compound & method & unit cell \\
\hline
Na7Am6F31 (R-3, Na7Zr6F31 type, rhombohedral, hexagonal axes, along a) & experiment & a = 14.48 Å \\
Tl2Ba2CuO6 (powder, orthorhombic Tl-2201, 298 K) & experiment & a = 5.5 Å, b = 5.47 Å, c = 23.25 Å \\
Zn3Pb3TeP2O14 (polycrystal, monoclinic) & experiment & a = 14.51 Å, b = 25.14 Å, c = 5.19 Å \\
(NH4)2SO4 (high-temperature orthorhombic, Pmcn setting, 233 K) & experiment & a = 5.98 Å, b = 10.61 Å, c = 7.76 Å \\
HgBa2CaCu2O6 (P4/mmm, Hg-1212) & experiment & a = 3.85 Å \\
LiSrAl3N4 (triclinic, doped with 0.4 at% Eu) & experiment & a = 5.87 Å, b = 7.51 Å, c = 9.97 Å \\
U2RuC2 (I4/mmm, filled MoSi2 type) & experiment & c = 12.57 Å \\
Na2GeO3 (orthorhombic) & experiment & a = 6.22 Å, b = 10.88 Å, c = 4.93 Å \\
HgBa2CaCu2O6 (tetragonal Hg-1212) & experiment & a = 3.85 Å, c = 12.66 Å \\
KMgCl3(H2O)6 (carnallite, synthetic) & experiment & a = 16.05 Å, b = 22.51 Å, c = 9.57 Å \\
Al2SiO5 (kyanite, 298 K) & experiment & a = 7.1 Å, c = 5.57 Å \\
Ba2GeSe4(H2O)9 (orthorhombic) & experiment & a = 13.92 Å, b = 15.1 Å, c = 16.12 Å \\
NiRb(PO3)3 (orthorhombic) & experiment & a = 5.09 Å, b = 11.82 Å, c = 12.88 Å \\
As2S3 (As2S3 type (D5_f)) & experiment & a = 12.19 Å, b = 9.58 Å, c = 4.26 Å \\
Li0.02(K0.5Na0.5)0.98NbO3 (ceramic, orthorhombic perovskite, with 0.5 wt% ZnO sintering aid, Bmm2 setting) & experiment & a = 5.67 Å, b = 3.94 Å, c = 5.63 Å \\
MnO (Fm-3m, rock salt, 299 K) & experiment & a = 4.44 Å \\